Experiment gives Si (acceptor, substitutional, for Au) a defect level below the conduction band of 0.554 eV.
Experiment gives Si (electron trap E1, n-type, Nb implanted, for Nb) a defect level below the conduction band of 0.32 eV.
Experiments find that ZnS (donor, Zn site, for In) has a defect level below the conduction band of 0.5 eV.
Experiment gives Si (double donor, interstitial, for Sc) a defect level below the conduction band of 0.5 eV.
Experiments find that GaN (for Fe) has a defect level below the conduction band of 0.397 eV.
Experiment gives C (Fd-3m, diamond, donor, substitutional, activation energy, for P) a defect level below the conduction band of 0.59 eV.
Experiment gives Si (minority-carrier trap, p-type Czochralski Si, for oxygen precipitate) a defect level below the conduction band of 0.22 eV.
Experiments find that SiC (4H, EH6/7 centre, for carbon vacancy) has a defect level below the conduction band of 1.48 eV.
Experiments find that GaN (acceptor, electron trap, neutron irradiated, for N interstitial) has a defect level below the conduction band of 1 eV.
Experiment gives Si (ion-implanted impurity, for Ta) a defect level below the conduction band of 0.43 eV.
Experiment gives SiC (4H, EH7 centre, (0/+) transition, donor, for C vacancy) a defect level below the conduction band of 1.55 eV.
Experiments find that SnO2 (P42/mnm, rutile, donor, for Sn) has a defect level below the conduction band of 0.03 eV.